Laboratory data

SiO2 (amorphous, film, PE-CVD film, 300 K) | measured | thermal conductivity 1.4 W/(m K)
Th (800 K) | measured | thermal conductivity 56.9 W/(m K)